Table 8. Band gap of some solids
Material	Eg (eV)
LaNi2	0
Li2In2GeSe6	2.3